composition & method & reflectance [%] \\
\hline
La0.7Sr0.3MnO3 (film, at 632.8 nm, 80 nm film on (100) LaAlO3, 300 K) & experiment & 13 \\
Mo (polycrystal, at 10600 nm, polished bulk, relative to Au mirror) & experiment & 98.1 \\
MnO(OH) (at 600 nm, manganite, maximum) & experiment & 21 \\
Pd (at 2000 nm, smooth surface, 298 K) & experiment & 82 \\
Ag (film, at 650 nm, freshly evaporated mirror coating, normal incidence) & experiment & 98.8 \\
Ag (at 800 nm, polished, fresh surface) & experiment & 99.2 \\
Ni (at 300 nm, thick layer) & experiment & 44 \\
Pd6SnTe2 (I4/mmm, at 470 nm, kojonenite, natural grain, Ro, in the basal plane) & experiment & 55 \\
NiTeSe (P-3m1, at 580 nm, kitkaite, R1, lower of the anisotropic pair) & experiment & 54.7 \\
Au (film, at 10000 nm, normal incidence, mirror coating) & experiment & 99.4 \\
Be (at 800 nm, normal incidence, 290 K) & experiment & 49.8 \\
GaP (at 619.9 nm) & experiment & 29 \\
AgAsS2 (R-3, at 640 nm, trechmannite, R1, higher of two polarised reflectances) & experiment & 27.2 \\
InAs (at 206.6 nm, derived from ellipsometric n and k, 300 K) & experiment & 44.8 \\
NiTe2 (at 586 nm, melonite, natural mineral, mean over grains and orientations) & experiment & 59.8 \\
PtS (at 700 nm, cooperite, Re' (extraordinary, oblique section); natural, 1.5 wt% Pd, 0.8 wt% Ni) & experiment & 43.3 \\
Pb3As4S9 (P-1, at 580 nm, baumhauerite, R1, polarised, anisotropic section) & experiment & 34.5 \\
Ag8SbTe2S3 (at 700 nm, benleonardite, R1, polished section, As-bearing natural sample) & experiment & 30.8 \\
V2O3 (R-3c, at 470 nm, karelianite, corundum type, natural mineral with about 4% Fe2O3) & experiment & 15 \\
Au (film, at 1500 nm, fresh vacuum-deposited surface) & experiment & 98.2 \\
FeS2 (Pa-3, at 620 nm, pyrite, specimen a) & experiment & 55.2 \\
V (at 400 nm, vacuum arc-melted, polished, rms roughness 0.17 um, 298 K) & experiment & 57.1 \\
Cd (at 650 nm, polished surface, 293 K) & experiment & 78 \\
Fe (at 800 nm) & experiment & 63.6 \\
Hg2Cl2 (at 52000 nm, residual-ray band) & experiment & 6.8 \\
Ag (at 1400 nm) & experiment & 97.4 \\
InSb (at 619.9 nm, derived from measured dielectric function) & experiment & 44.3 \\
Cr (film, at 1000 nm, 76 nm film evaporated on silver, 298 K) & experiment & 54.3 \\
Al (film, at 450 nm, standard technical mirror layer, fresh) & experiment & 89 \\
Sb2Te3 (R-3m, at 640 nm, tellurantimony, R1, polished section, natural mineral) & experiment & 65.4 \\
Na (at 589 nm, computed from measured optical constants) & experiment & 97.1 \\
FeS2 (Pa-3, at 546 nm, pyrite) & experiment & 51.7 \\